Experimental results

[measured] Fe (dilute Hg impurity from implanted Tl, minority site, 15-20% of atoms, for Hg): hyperfine field = 455 kOe
[measured] NiCr2O4 (polycrystal, spinel, tetrahedral A site, for Ni): hyperfine field = 440 kOe
[measured] Fe0.941Al0.059 (Fe with no Al in first two neighbour shells, 2.96 wt% Al, for Fe, 298 K): hyperfine field = 331 kOe
[measured] Fe3Ga (site D, for Fe, 298 K): hyperfine field = 318 kOe